Laboratory data

composition & method & resistivity [μΩ cm] \\
\hline
Mo (600 K) & experiment & 13.1 \\
Cu0.902Zn0.098 (α (fcc), 90-10 brass by weight, annealed, 473 K) & experiment & 5.3 \\
Pu0.934Ga0.066 (δ, 373 K) & experiment & 112 \\
Fe (conductivity, zero frequency, 298 K) & experiment & 9.71 \\